Experimental results

BN (hexagonal) was studied experimentally, and its band gap equals 5.95 eV.

CdO (polycrystal, indirect, Burstein-shifted, degenerate n-type, 0.9-1.6e20 electrons per cm3, photocurrent quantum-yield spectra) was studied experimentally, and its band gap equals 1.1 eV.

As measured, TiO2 (approximate) is found to have a band gap of 3.1 eV.

ZnS was studied experimentally, and its band gap equals 3.77 eV.